compound, source, refractive index
"CaCO3 (R-3c, at 500 nm, calcite, along c, 298 K)", experimental, 1.5
"KCu3(SO4)2OCl (Pna21, at 589 nm, kamchatkite, middle principal value)", experimental, 1.7
"Ta2O5 (film, visible wavelengths, ion beam sputtered, fully oxidised)", experimental, 2.2
"SiO2 (at 527 nm, quartz, in the basal plane)", experimental, 1.5
"CaV6O16(H2O)9 (at 589 nm, hewettite, middle principal value)", experimental, 2.2
"K0.45Ba0.55Al1.55Si2.45O8 (at 589 nm, hyalophane, natural mineral, Cn55, greatest principal value)", experimental, 1.6
"Pb2Cl2CO3 (at 589 nm, phosgenite, mean refractive index)", experimental, 2.1
"BaZnF4 (at 530 nm, middle principal value)", experimental, 1.5
"SrCl2 (Fm-3m, at 589 nm, fluorite, C1)", experimental, 1.6
"LiAlSi2O6 (at 589 nm, spodumene (kunzite), greatest principal value)", experimental, 1.7
"Cs2Mg(SO4)2(H2O)6 (at 656 nm, least principal value)", experimental, 1.5
Cu (at 248 nm), experimental, 1.5
"LiIO3 (long-wavelength electronic limit n_inf, extrapolated, along c)", experimental, 1.7
"SiO2 (tridymite, mean index, high-temperature form)", experimental, 1.5
"KAlSi3O8 (at 589 nm, microcline, least principal value)", experimental, 1.5
"(NH4)2Cu(SO4)2(H2O)6 (monoclinic, yellow light, middle principal value)", experimental, 1.5
"CaTiO3 (perovskite, natural mineral)", experimental, 2.3
"NaMnPO4 (at 589 nm, natrophilite, natural mineral, minor Fe for Mn, greatest principal value)", experimental, 1.7
"KFe(SO4)2(H2O)4 (at 589 nm, goldichite, middle principal value)", experimental, 1.6
"Cu(OH)IO3 (at 589 nm, orthorhombic, dimorph of salesite, least principal value)", experimental, 1.8
"Al2SiO5 (at 589 nm, cyanite, single value for birefringent crystal)", experimental, 1.7
"GeO2 (amorphous, at 589 nm)", experimental, 1.6
"Ca5(PO4)3Cl (P63/m, at 589 nm, chlorapatite, hexagonal, along c)", experimental, 1.7
"Pb4Cu4Cl8(OH)8(H2O) (at 589 nm, cumengeite, along c)", experimental, 1.9